TiB2 (low temperature, acoustic modes only convention, calorimetric) | lab-measured | Debye temperature 820 K